Values from experiment

Nb (150 K) was studied experimentally, and its resistivity equals 6.9 μΩ cm. As measured, Re (hcp, along c, 1200 K) is found to have a resistivity of 68.2 μΩ cm. Ag0.805Al0.195 (5.71 wt% Al, homogeneous solid solution, 273 K) was studied experimentally, and its resistivity equals 25.4 μΩ cm. Pt0.552Rh0.448 (polycrystal, annealed wire, 77 K) was studied experimentally, and its resistivity equals 13.3 μΩ cm. Zr (α, purest samples, 273 K) was studied experimentally, and its resistivity equals 41 μΩ cm. As (α, 273 K) was studied experimentally, and its resistivity equals 26 μΩ cm. As measured, Pt (ideal, residual resistivity subtracted, 250 K) is found to have a resistivity of 8.7 μΩ cm. As measured, Cu0.7Zn0.3 (293 K) is found to have a resistivity of 6.2 μΩ cm. Li (Im-3m, bcc, limit for highest purity, annealed, 273 K) was studied experimentally, and its resistivity equals 8.5 μΩ cm. Ca (polycrystal, 900 K) was studied experimentally, and its resistivity equals 11.4 μΩ cm. As measured, Pt (Fm-3m, fcc, ideal resistivity, impurity part subtracted, 273.15 K) is found to have a resistivity of 9.81 μΩ cm. As measured, Np (α, 433 K) is found to have a resistivity of 120.7 μΩ cm. Pb0.90Bi0.10 (annealed, 10 wt% Bi, 273 K) was studied experimentally, and its resistivity equals 29.43 μΩ cm. Cu (typical value, 298 K) was studied experimentally, and its resistivity equals 1.673 μΩ cm. As measured, Fe0.052Ni0.948 (273 K) is found to have a resistivity of 9.66 μΩ cm. PrB6 (293 K) was studied experimentally, and its resistivity equals 19.5 μΩ cm. As measured, Pt0.949Ir0.051 (annealed, composition converted from wt%, 273.15 K) is found to have a resistivity of 18.95 μΩ cm. As measured, Be (electrical conductivity, 298 K) is found to have a resistivity of 4 μΩ cm. TiSi2 (orthorhombic, TiSi2 type, along c, 298 K) was studied experimentally, and its resistivity equals 12 μΩ cm. As measured, Al (300 K) is found to have a resistivity of 2.73 μΩ cm. Sb (293 K) was studied experimentally, and its resistivity equals 42.1 μΩ cm. As measured, Ir (293 K) is found to have a resistivity of 5.11 μΩ cm. Pd (Fm-3m, fcc, 273 K) was studied experimentally, and its resistivity equals 9.77 μΩ cm. Ti (273 K) was studied experimentally, and its resistivity equals 43.5 μΩ cm.